Q: What superconducting temperature has been measured for La2CuO4.055 (oxygen-doped, stage 6.3)?
A: 31 K.

Task: give the experimental result for URhGe (polycrystal, approximate, broad transition, high-purity sample).
Answer: superconducting temperature 0.25 K

Q: What superconducting temperature has been measured for Ge3Rh5 (orthorhombic, related to InNi2)?
A: 2.12 K.

Task: give the experimental result for PbMo6S8 (powder, Chevrel phase, approximate, before grinding).
Answer: superconducting temperature 14 K

Q: What superconducting temperature has been measured for AuSn4 (D1_c)?
A: 2.38 K.

Task: give the experimental result for La1.85Sr0.15CuO4 (plateau value for hole concentration 0.13 to 0.24 per Cu, annealed in high-pressure oxygen).
Answer: superconducting temperature 36 K

Task: give the experimental result for CsBi2 (Fd-3m, MgCu2 type).
Answer: superconducting temperature 4.75 K

Task: give the experimental result for V3Si (Pm-3n, A15, approximate value).
Answer: superconducting temperature 17 K

Q: What superconducting temperature has been measured for Mo68Si32 (amorphous)?
A: 7.4 K.

Task: give the experimental result for Tl1.79Ba2CaCu2O7.49 (tetragonal, as-quenched, prepared in gold foil).
Answer: superconducting temperature 83 K

Task: give the experimental result for Pb3Sr (tetragonal L1_2).
Answer: superconducting temperature 1.85 K

Q: What superconducting temperature has been measured for IrZr2 (CuAl2 type)?
A: 7.5 K.

Q: What superconducting temperature has been measured for HgBa2CuO4 (maximum value)?
A: 94 K.

Task: give the experimental result for Pb (fcc).
Answer: superconducting temperature 7.19 K

Q: What superconducting temperature has been measured for LaSn3 (approximate value)?
A: 6 K.

Task: give the experimental result for Tl2Ba2Ca2Cu3O10 (2223).
Answer: superconducting temperature 120 K